Values from experiment

According to lab measurements, SiO2 (high-tridymite) has a unit cell of a = 5.04 Å.
According to lab measurements, (H3O)2Fe(CN)5NO(H2O) has a unit cell of a = 6.327 Å, b = 11.214 Å, c = 8.471 Å.
According to lab measurements, Rb7Pu6F31 (R-3, Na7Zr6F31 type) has a unit cell of a = 15.21 Å, c = 10.61 Å.
According to lab measurements, KBH4 (Fm-3m, powder) has a unit cell of a = 6.731 Å.
In the laboratory, La0.3Sr0.7Al0.65Ta0.35O3 (cubic) shows a unit cell of a = 3.868 Å.
According to lab measurements, BaO2 (I4/mmm, CaC2 type) has a unit cell of c = 6.841 Å.
In the laboratory, (NH4)H2PO4 (I-42d, biphosphammite) shows a unit cell of a = 7.514 Å, c = 7.539 Å.
According to lab measurements, Ti2N (P42/mnm, β, TiO2 type) has a unit cell of a = 4.946 Å, c = 3.03 Å.
In the laboratory, Ga2Se3 (α, orthorhombic) shows a unit cell of a = 7.76 Å, b = 11.64 Å, c = 10.822 Å.
In the laboratory, Ba8Si2US14 (monoclinic, 100 K) shows a unit cell of a = 23.921 Å, b = 7.082 Å, c = 8.855 Å.
According to lab measurements, CaMnO3 (powder, orthorhombic perovskite, slightly oxygen deficient, after calcining with YSZ at 950 C) has a unit cell of a = 5.282 Å, b = 7.456 Å, c = 5.271 Å.
In the laboratory, Na3As (AsNa3 type (hP8)) shows a unit cell of a = 5.098 Å, c = 9 Å.